Laboratory data

compound & method & thermal conductivity [W/(m K)] \\
\hline
Si (film, undoped polycrystalline LPCVD thin film, unpatterned, grains below 100 nm) & experiment & 10.5 \\
Au0.504Ag0.496 (273 K) & experiment & 61 \\
TiNiSn (half-Heusler, total, approximate, 298 K) & experiment & 9 \\
MgAl2O4 (Fd-3m, spinel, 1573 K) & experiment & 5 \\
U (Im-3m, γ, bcc, 1100 K) & experiment & 46.3 \\
CaTiSiO5 (sphene, 298 K) & experiment & 2.33 \\
CoSi (298 K) & experiment & 13 \\
Cu & experiment & 385.2 \\
Ag (293 K) & experiment & 406.8 \\
TlCl0.7Br0.3 (KRS-6, nominal composition, 329 K) & experiment & 0.715 \\
H2O (ice, 269 K) & experiment & 2.24 \\
LaB6 (ceramic, 293 K) & experiment & 48 \\
Cu0.787Ni0.213 (373 K) & experiment & 40.705 \\
Al2O3 (ceramic, hexagonal) & experiment & 27.2 \\
SiO2 (amorphous, 298 K) & experiment & 1.36 \\
Y3Al5O12 (cubic, 300 K) & experiment & 13.4 \\
KCl (sample pressed at 8000 atm, 83 K) & experiment & 31.4 \\
C (film, diamond, microcrystalline CVD film, double layer, MPACVD, 298 K) & experiment & 950 \\
Al2SiO5 (kyanite, along a, 422 K) & experiment & 12.8 \\
CeFe4Sb12 (polycrystal, skutterudite, approximate) & experiment & 1 \\
U0.8Pu0.2O2 (Fm-3m, fluorite, 2000 K) & experiment & 2.4 \\
Au0.979Co0.021 (cold-drawn, 80 K) & experiment & 20 \\
CoAs3 (Im-3, polycrystal, skutterudite, 298 K) & experiment & 14.5 \\
W (589 K) & experiment & 132 \\